composition, source, elastic constant C23 [GPa]
"Mg2SiO4 (forsterite, 700 K)", lab-measured, 70